Laboratory data

Experiments find that InP (for Cu) has a diffusion prefactor D0 of 0.0038 cm²/s.
Experiment gives Te (polycrystal, for Se, 593 to 713 K) a diffusion prefactor D0 of 0.026 cm²/s.
Experiments find that Fe0.109Co0.891 (for Co, 1333 to 1583 K) has a diffusion prefactor D0 of 0.016 cm²/s.
Experiments find that Cu0.508Ni0.282Zn0.21 (polycrystal, for Zn) has a diffusion prefactor D0 of 1.2 cm²/s.
Experiment gives Mo (Im-3m, bcc, for O) a diffusion prefactor D0 of 0.03 cm²/s.
Experiment gives Ta (Im-3m, bcc, dilute limit, for D) a diffusion prefactor D0 of 0.00038 cm²/s.
Experiment gives Cu2O (for Cu, 1073 to 1323 K) a diffusion prefactor D0 of 0.044 cm²/s.
Experiment gives Nb (polycrystal, for Ru, 2026 to 2342 K) a diffusion prefactor D0 of 29 cm²/s.
Experiment gives Zn (for Ag, along c) a diffusion prefactor D0 of 0.31 cm²/s.
Experiments find that Al (for Zn) has a diffusion prefactor D0 of 1.1 cm²/s.
Experiment gives Ag (substitutional impurity, for Zn) a diffusion prefactor D0 of 0.54 cm²/s.
Experiments find that Ag0.65Au0.35 (for Ag, 903 to 1283 K) has a diffusion prefactor D0 of 0.23 cm²/s.
Experiments find that Pb (fcc, for Pb) has a diffusion prefactor D0 of 0.89 cm²/s.
Experiment gives Ti0.5Nb0.5C (Fm-3m, rock-salt, for Nb, 2393 to 2553 K) a diffusion prefactor D0 of 470 cm²/s.
Experiments find that Pb0.88In0.12 (for Ag) has a diffusion prefactor D0 of 0.037 cm²/s.
Experiment gives Ti (Im-3m, β, below about 1200 C, for Sn) a diffusion prefactor D0 of 0.00038 cm²/s.
Experiments find that KBr (dilute limit, for Tl, 623 to 783 K) has a diffusion prefactor D0 of 50 cm²/s.
Experiment gives InAs (for Ge) a diffusion prefactor D0 of 3.7e-06 cm²/s.
Experiments find that C (graphite, for C) has a diffusion prefactor D0 of 7 cm²/s.
Experiments find that SiO2 (amorphous, commercial silica glass, for Na, 443 to 523 K) has a diffusion prefactor D0 of 2.1 cm²/s.
Experiment gives CdS (Cd saturated, for Cd, 973 to 1403 K) a diffusion prefactor D0 of 3 cm²/s.
Experiment gives Ti (alpha, for Fe, in the basal plane, 877 to 1136 K) a diffusion prefactor D0 of 0.064 cm²/s.
Experiment gives Ni (for H, 298 to 673 K) a diffusion prefactor D0 of 0.004 cm²/s.
Experiment gives Ag (impurity diffusion, for Cu) a diffusion prefactor D0 of 1.2 cm²/s.